Experiment gives ZrSi (TlI type, high-temperature form, Amma setting) a unit cell of a = 3.74 Å, b = 3.74 Å, c = 9.86 Å.
Experiment gives CdK2P2O7 (monoclinic) a unit cell of a = 9.715 Å, b = 5.528 Å, c = 12.72 Å.
Experiments find that Na3CoF6 (cryolite type) has a unit cell of a = 5.485 Å, b = 5.714 Å, c = 7.899 Å.
Experiment gives Pd58.1In24.8Sb17.1 (τ2, monoclinic) a unit cell of a = 15.208 Å, b = 8.803 Å, c = 13.616 Å.
Experiment gives SiO2 (β-cristobalite, 523 K) a unit cell of a = 7.11 Å.
Experiment gives CoSi2 (Fm-3m, cubic) a unit cell of a = 5.364 Å.
Experiments find that Mo2S3 (monoclinic) has a unit cell of a = 6.092 Å, b = 3.208 Å, c = 8.633 Å.
Experiments find that Tl1.64Ba2Ca1.87Cu3.11O10 (tetragonal, unspecified oxygen excess) has a unit cell of a = 3.822 Å, c = 36.26 Å.
Experiment gives Ag2Te (β, cubic, high-temperature form, stable above 155 C) a unit cell of a = 6.64 Å.
Experiment gives YCo5 (P6/mmm, CaCu5 type) a unit cell of a = 4.935 Å, c = 3.964 Å.
Experiments find that Cu2MnGeSe4 (orthorhombic) has a unit cell of a = 7.996 Å.
Experiment gives Ag3Mn2Pb4Sb7As4S24 (powder, oyonite) a unit cell of a = 19.175 Å, b = 12.777 Å, c = 8.182 Å.